Measured properties

| compound | melting point [°C], lab-measured |
|---|---|
| Ag2WO4 | 620 |
| Fe2B (I4/mcm, CuAl2 type, incongruent) | 1410 |
| Er2S3 (δ) | 1730 |
| VF3 (rhombohedral) | 1410 |
| K2CrCl4 | 490 |
| NbC (melts with decomposition) | 3500 |
| KClO4 (decomposition listed at 400 C) | 610 |
| KAlSi3O8 (high sanidine) | 1200 |
| MgCl2 | 710 |
| Tl2S3 (approximate) | 260 |
| As (under its own vapour pressure, not 1 atm) | 814 |
| Mn (approximate) | 1250 |
| OsO4 | 42 |
| Tl6As4S9 | 317 |
| Pb3SeO5 (incongruent) | 760 |
| N (solid) | -210 |